Reported measurements

Experiments find that Li2PbGeS4 (tetragonal, calculated from X-ray cell, 173 K) has a density of 4.244 g/cm³.